In the laboratory, BaF2 shows a shear modulus of 25.1 GPa.
In the laboratory, LiCl (Fm-3m, rock salt, Hill average of single-crystal constants, 300 K) shows a shear modulus of 20.04 GPa.
According to lab measurements, UN has a shear modulus of 97 GPa.
In the laboratory, NaF (Fm-3m, polycrystal, NaCl structure, Voigt-Reuss-Hill average of single-crystal constants, 298 K) shows a shear modulus of 31.16 GPa.
According to lab measurements, Au (polycrystal, pure, annealed) has a shear modulus of 27 GPa.
In the laboratory, Mg (polycrystal, random orientation) shows a shear modulus of 17.65 GPa.
In the laboratory, Y2O3 shows a shear modulus of 67 GPa.
According to lab measurements, RbI (Fm-3m, rock salt, Hill average of measured single-crystal constants, 300 K) has a shear modulus of 5.02 GPa.
According to lab measurements, Pd has a shear modulus of 45.2 GPa.
In the laboratory, Ti shows a shear modulus of 43.5 GPa.
In the laboratory, Pd shows a shear modulus of 49.03 GPa.
According to lab measurements, Ta (polycrystal, technically pure, vacuum-arc melted, 1970 K) has a shear modulus of 60.8 GPa.
According to lab measurements, NaI (polycrystal, cubic, polycrystalline average calculated from single-crystal elastic data, 293 K) has a shear modulus of 8.5 GPa.
According to lab measurements, Sn (100 K) has a shear modulus of 22 GPa.
According to lab measurements, SnO2 (P42/mnm, rutile) has a shear modulus of 101.8 GPa.
In the laboratory, Ti (low reliability) shows a shear modulus of 39.8 GPa.